Q: What unit cell has been measured for Ni5.33Ta0.67B2O10?
A: a = 10.525 Å, b = 6.159 Å, c = 21.642 Å.

Q: What unit cell has been measured for SiO2 (P42/mnm, stishovite)?
A: a = 4.204 Å, c = 2.678 Å.

Q: What unit cell has been measured for U (Im-3m, γ, bcc)?
A: a = 3.53 Å.

Q: What unit cell has been measured for Mg5(SiO4)2(OH)2 (chondrodite, synthetic, a-unique setting, alpha = 108.71 deg)?
A: a = 4.752 Å, b = 10.35 Å, c = 7.914 Å.

Task: give the experimental result for Cu5Sn (β'', orthorhombic, approximate composition; low-temperature form).
Answer: unit cell a = 4.55 Å, b = 5.36 Å, c = 4.31 Å

Task: give the experimental result for NdGaO3 (perovskite, pseudocubic one-formula cell).
Answer: unit cell a = 3.851 Å

Q: What unit cell has been measured for Pd2As0.75Hg0.25 (atheneite, hexagonal)?
A: a = 6.813 Å, c = 3.489 Å.

Task: give the experimental result for B2O3 (B2O3(II), high-pressure form).
Answer: unit cell a = 4.613 Å, b = 7.803 Å, c = 4.129 Å

Q: What unit cell has been measured for CaSi (orthorhombic)?
A: a = 3.91 Å, b = 4.59 Å, c = 10.795 Å.

Task: give the experimental result for K4MnCl6 (R-3c, K4CdCl6 type, hexagonal cell).
Answer: unit cell a = 11.93 Å, c = 14.79 Å

Task: give the experimental result for NaYGeO4 (olivine-like).
Answer: unit cell a = 11.423 Å, b = 6.45 Å, c = 5.267 Å

Q: What unit cell has been measured for Ag2Te (hessite (Ag2Te III, monoclinic), 298 K)?
A: a = 8.09 Å, b = 4.48 Å, c = 8.96 Å.

Q: What unit cell has been measured for Er2Ru3Ge5 (U2Co3Si5 type)?
A: a = 9.752 Å, b = 12.4 Å, c = 5.696 Å.

Task: give the experimental result for Na8Ge4Te10 (triclinic).
Answer: unit cell a = 10.701 Å, b = 9.639 Å, c = 7.932 Å

Q: What unit cell has been measured for Fe3B (orthorhombic Fe3C type)?
A: a = 5.43 Å, b = 6.66 Å, c = 4.45 Å.

Task: give the experimental result for Pd2As (palladoarsenide).
Answer: unit cell a = 9.24 Å, b = 8.47 Å, c = 10.45 Å